Experimental results

- Be2C (antifluorite, 293 K): thermal conductivity (experimental) 23.4 W/(m K)
- PbTe (n-type, conductivity 2000 S/cm): thermal conductivity (experimental) 3.76 W/(m K)
- Ag (polycrystal, >99% pure, annealed, 298 K): thermal conductivity (experimental) 418 W/(m K)
- BeO (ceramic, sintered, 373 K): thermal conductivity (experimental) 219 W/(m K)
- Cu0.706Zn0.294 (70 wt% Cu, 30 wt% Zn brass, 473 K): thermal conductivity (experimental) 144 W/(m K)
- Cr7C3 (293 K): thermal conductivity (experimental) 15.2 W/(m K)
- TiN (ceramic, 298 K): thermal conductivity (experimental) 32.7 W/(m K)
- NaCl (natural crystal, poorly grown, optically inhomogeneous, 273 K): thermal conductivity (experimental) 6.28 W/(m K)
- Mg2Al4Si5O18 (ceramic, cordierite, sintered body of density 2.3 g/cm3, 0-1% water absorption, 573 K): thermal conductivity (experimental) 2.59 W/(m K)
- SiC (ceramic, 1 wt% B additive, 1% porosity, 298 K): thermal conductivity (experimental) 170 W/(m K)
- V (298 K): thermal conductivity (experimental) 33 W/(m K)
- Cd (273 K): thermal conductivity (experimental) 93.04 W/(m K)
- UO2 (polycrystal, 373 K): thermal conductivity (experimental) 8 W/(m K)
- Sn (293 K): thermal conductivity (experimental) 60 W/(m K)
- Sm3S4 (I-43d, Th3P4 type): thermal conductivity (experimental) 3.58 W/(m K)
- Be (473 K): thermal conductivity (experimental) 145 W/(m K)